Reported measurements

Measurements on P (black phosphorus, in-plane vector a1, layer normal along c) yield a unit cell of a = 4.38 Å.

By experiment, one obtains for GdNi0.7Ge1.3 (P6/mmm, AlB2 type) a unit cell of a = 4.111 Å, c = 4.033 Å.

By experiment, one obtains for NiO (cubic, 273 K) a unit cell of a = 4.17 Å.

By experiment, one obtains for Zn2Mo3O8 (hexagonal) a unit cell of a = 5.775 Å, c = 9.915 Å.

By experiment, one obtains for Cr3GaN (Pm-3m, perovskite) a unit cell of a = 3.876 Å.

By experiment, one obtains for Mn1.2Co1.8O4 (Fd-3m, spinel) a unit cell of a = 8.32 Å.

Measurements on Rb2NaLuCl6 (tetragonal elpasolite) yield a unit cell of a = 10.494 Å, c = 10.57 Å.

Measurements on SmBa2Cu3O7 (orthorhombic) yield a unit cell of c = 11.72 Å.

By experiment, one obtains for AgRuF6 (tetragonal, KNbF6 type) a unit cell of a = 4.85 Å, c = 9.54 Å.

Measurements on Mn0.86Al1.14SiO5 (kanonaite) yield a unit cell of a = 7.959 Å, b = 8.047 Å, c = 5.616 Å.

By experiment, one obtains for BaUF6 (LaF3 type) a unit cell of a = 4.265 Å, c = 7.456 Å.

By experiment, one obtains for Cu2Te (C_h) a unit cell of a = 4.188 Å, c = 7.251 Å.

By experiment, one obtains for Li3Al2(AsO4)3 (rhombohedral) a unit cell of a = 13.144 Å, c = 18.282 Å.

Measurements on Nd0.6Sr0.4Co0.5Fe0.5O3 (powder, orthorhombic GdFeO3-type perovskite, oxygen content 3-delta) yield a unit cell of a = 5.411 Å, b = 5.449 Å, c = 7.655 Å.

By experiment, one obtains for CrVO3 (R-3c, corundum, 298 K) a unit cell of a = 4.986 Å, c = 13.762 Å.

Measurements on La0.5Ce0.5Ni3.55Co0.75Mn0.4Al0.3 yield a unit cell of a = 4.993 Å, c = 4.045 Å.

Measurements on Na6Mg2(SO4)(CO3)4 (Fd-3, powder, tychite, artificial crystals) yield a unit cell of a = 13.9 Å.

By experiment, one obtains for SrPd(CN)4(H2O)5 (monoclinic cell) a unit cell of a = 10.64 Å, b = 15.51 Å, c = 7.26 Å.

By experiment, one obtains for La0.67Sr0.33CoO3 (ceramic, cubic perovskite, pseudocubic cell, slight rhombohedral distortion, oxygen content nominal) a unit cell of a = 3.836 Å.

Measurements on Ca2Mg5Si8O22(OH)2 (tremolite (clinoamphibole)) yield a unit cell of a = 9.8 Å, b = 18 Å, c = 5.3 Å.

Measurements on PuRh3 (Pm-3m, polycrystal, AuCu3 type, 298 K) yield a unit cell of a = 4.01 Å.

Measurements on Ca9PbCO3(PO4)6 (H5_7 type) yield a unit cell of a = 9.43 Å, c = 6.89 Å.

By experiment, one obtains for SmFeO3 (Pbnm setting) a unit cell of a = 5.4 Å, b = 5.597 Å, c = 7.711 Å.

By experiment, one obtains for Mn2.7Ga (I4/mmm, powder, Al3Ti type, 300 K) a unit cell of a = 3.91 Å, c = 7.117 Å.

By experiment, one obtains for CeTm4S7 (monoclinic Y5S7 type) a unit cell of a = 12.777 Å, b = 3.813 Å, c = 11.558 Å.

Measurements on Pb0.884Cd0.116Te (powder, smoothed fit to measured a(T), 80 K) yield a unit cell of a = 6.383 Å.

By experiment, one obtains for AgGaS2 (I-42d, powder, chalcopyrite, 301 K) a unit cell of a = 5.756 Å, c = 10.299 Å.

By experiment, one obtains for SiO2 (low tridymite) a unit cell of a = 18.54 Å, b = 5.01 Å, c = 25.79 Å.

Measurements on Mg6Al2(CO3)(OH)16(H2O)4 (hydrotalcite-2H) yield a unit cell of a = 6.12 Å, c = 15.324 Å.

By experiment, one obtains for Co3SnC0.7 (Pm-3m, perovskite) a unit cell of a = 3.78 Å.

Measurements on Al10Fe2Gd (Al10Fe2Yb type) yield a unit cell of a = 8.97 Å, b = 10.162 Å, c = 9.023 Å.

By experiment, one obtains for Cd10(PO4)6Cl2 (apatite) a unit cell of c = 6.46 Å.